Measured properties

composition	density (measured) [g/cm³]
Fe5O7(OH)(H2O)4 (ferrihydrite)	3.8
Si3N4 (hexagonal, whisker)	3.2
Ag0.80Au0.20 (298 K)	12.3
Na2Al2Si3O10(H2O)2 (natrolite)	2.245
NbCl5	2.74
NaAl3(PO4)2(OH)4 (brazilianite)	2.9
B6As (R-3m, boron carbide type, rhombohedral, 300 K)	3.583
Ag2S (P21/c, acanthite, specific gravity of mineral)	7.3
Ir (specific gravity relative to water at 4 C)	22.5
La(OH)3 (hexagonal)	4.445
VB2 (P6/mmm, AlB2 type, theoretical, from lattice)	5.1
AlO(OH) (diaspore, printed as specific gravity)	3.4
Pd3As (tetragonal, synthetic)	10.88
SrVO(SiO3)2 (Ama2, haradaite, natural, type material contains 4.9% BaO)	3.8
(N2H5ClO4)2(H2O) (monoclinic)	1.939
SrNb2O6	5.174
ZnO2 (298 K)	5.5
Al4PbMn3(CO3)4(SO4)O5(H2O)5 (nasledovite)	3.069
Al4(PO4)3(OH)3 (trolleite, monoclinic)	3.08
CaF2 (Fm-3m, fluorite, approximate specific gravity of mineral)	3.1
CaSiO3 (wollastonite, natural sample, about 1.6% of Ca replaced by Mn)	2.859
MgCl2(NH4Cl)(H2O)6 (rhombic)	1.456
Na2SO4 (Fddd, thenardite, calculated from measured cell)	2.674
NbF5	3.54
TiBe12 (polycrystal, pressed sample, 100% dense)	2.29
SiO2 (P41212, low cristobalite, theoretical (X-ray) density)	2.32
Na0.72Li0.24Mn0.76O2 (P2, theoretical (crystallographic) density)	3.73
Al(OH)3 (gibbsite, specific gravity)	2.4
PbCO3	6.4
SiO2 (Ibam, fibrous silica)	1.96
BeAlSiO4(OH) (P21/c, euclase, given as specific gravity)	3.1
BaSO4 (barite, specific gravity, commercial pigment or extender grade)	4.5